Experimental results

When SmTe (Fm-3m, NaCl type, to CsCl type) is measured, the transition pressure is 13.5 GPa.
When Sr (Sr III, to Sr IV (monoclinic Ia), approximate) is measured, the transition pressure is 35 GPa.
When InSe (γ, to rock-salt structure) is measured, the transition pressure is 10 GPa.
Researchers measured TbPO4 (I41/amd, xenotime, to monazite, onset, hydrostatic) and found that its transition pressure is 9.9 GPa.
When KCN (II, to IV, 193 K) is measured, the transition pressure is 1.7358 GPa.
Researchers measured Bi (polymorphic transition used for pressure calibration) and found that its transition pressure is 2.55 GPa.
Researchers measured BaTiO3 (tetragonal perovskite, to cubic) and found that its transition pressure is 2 GPa.
Researchers measured V (bcc, to rhombohedral, He pressure medium) and found that its transition pressure is 63 GPa.
Researchers measured NaCl (Fm-3m, B1, to B2 structure, 300 K) and found that its transition pressure is 26.8 GPa.
When Mg (P63/mmc, hcp (Mg-I), to bcc (Mg-II), 298 K) is measured, the transition pressure is 50 GPa.
When Cd0.94Mn0.06GeAs2 (I-42d, chalcopyrite, onset on compression, to high-pressure phase, structure not stated; p-type, 298 K) is measured, the transition pressure is 4.7 GPa.
Researchers measured H2O (ice V, to ice VI, at triple point with liquid, 273.31 K) and found that its transition pressure is 0.638 GPa.